Measurements on Sm6CdGe2S14 yield a unit cell of a = 10.052 Å, c = 5.733 Å.
Measurements on V40Ti27.5Cr32.5 (Im-3m, bcc) yield a unit cell of a = 3.041 Å.